Experimental results

[lab-measured] SiO2 (amorphous, fused silica, mean coefficient): linear thermal expansion coefficient = 0.55 10⁻⁶/K
[lab-measured] Cr2O3 (298 to 1273 K): linear thermal expansion coefficient = 8.62 10⁻⁶/K
[lab-measured] CaYAlO4 (Nd-doped, along c, 298 K): linear thermal expansion coefficient = 15.5 10⁻⁶/K
[lab-measured] Al2TiO5 (listed at 1000 °C, unclear if mean; very low below 300 °C, along a): linear thermal expansion coefficient = 11.8 10⁻⁶/K
[lab-measured] Cu (conductor-grade copper, 293 to 373 K): linear thermal expansion coefficient = 16.6 10⁻⁶/K
[lab-measured] SiC (F-43m, polycrystal, β, CVD, theoretically dense, 293 to 1273 K): linear thermal expansion coefficient = 4 10⁻⁶/K
[lab-measured] ZrC (298 K): linear thermal expansion coefficient = 6.95 10⁻⁶/K
[lab-measured] Al2O3 (ceramic, 99% alumina ceramic, 298 to 473 K): linear thermal expansion coefficient = 6.7 10⁻⁶/K
[lab-measured] Ca2Th(Si8O20) (tetragonal, along a, 298 K): linear thermal expansion coefficient = 0.2 10⁻⁶/K
[lab-measured] Tl (average over crystal axes, 400 K): linear thermal expansion coefficient = 30.3 10⁻⁶/K
[lab-measured] SiC (ceramic, technical ceramic): linear thermal expansion coefficient = 5 10⁻⁶/K
[lab-measured] UO2 (Fm-3m, CaF2 type, 300 to 1500 K): linear thermal expansion coefficient = 10.8 10⁻⁶/K
[lab-measured] VB2 (300 to 1300 K): linear thermal expansion coefficient = 7.6 10⁻⁶/K
[lab-measured] NiO (maximum near the Neel temperature, 523 K): linear thermal expansion coefficient = 23 10⁻⁶/K
[lab-measured] W (bcc, wire): linear thermal expansion coefficient = 4.5 10⁻⁶/K
[lab-measured] ScPO4 (I41/amd, zircon, along a, 293 to 1473 K): linear thermal expansion coefficient = 4.1 10⁻⁶/K
[lab-measured] HfN (cubic): linear thermal expansion coefficient = 6.5 10⁻⁶/K
[lab-measured] Mo (773 K): linear thermal expansion coefficient = 5.5 10⁻⁶/K
[lab-measured] ZrO2 (ceramic, engineering ceramic): linear thermal expansion coefficient = 10.5 10⁻⁶/K
[lab-measured] Au: linear thermal expansion coefficient = 14.16 10⁻⁶/K
[lab-measured] Th (fcc): linear thermal expansion coefficient = 11.2 10⁻⁶/K
[lab-measured] Ta (297 to 1139 K): linear thermal expansion coefficient = 7.1 10⁻⁶/K
[lab-measured] SiC (298 to 2273 K): linear thermal expansion coefficient = 5.77 10⁻⁶/K
[lab-measured] Y3Al5O12 (garnet, average value): linear thermal expansion coefficient = 7.9 10⁻⁶/K